Reported measurements

| compound | bulk modulus [GPa], measured |
|---|---|
| Ge (cubic, from single-crystal elastic constants, 273 K) | 75 |
| LiF (Fm-3m, NaCl structure, Murnaghan fit to 45 kbar) | 63 |
| MgO (isothermal, 800 K) | 146 |
| LiH (natural Li isotopes, adiabatic, 298 K) | 31 |
| Fe (Im-3m, bcc, adiabatic, 300 K) | 169 |
| GaAs | 75 |
| TiB2 (P6/mmm, hexagonal, from single-crystal elastic constants) | 256 |
| BaFe1.39Cr0.61As2 (I4/mmm, ThCr2Si2 type tetragonal, 298 K) | 57 |
| SiO2 (P3221, α-quartz) | 38 |
| Al (isothermal) | 75 |
| KCl (Fm-3m, sylvite, adiabatic, 298 K) | 18 |
| LiCl (298 K) | 32 |
| Fe40Co40B20 (amorphous, metallic glass, derived from measured elastic constants, 298 K) | 184 |
| ReO3 (low-pressure form, below 0.4 GPa) | 192 |
| CaF2 (cubic, 298 K) | 85 |
| LiF | 63 |